Reported measurements

- NaAlSi3O8 (P-1, albite): thermal conductivity (measured) 1.97 W/(m K)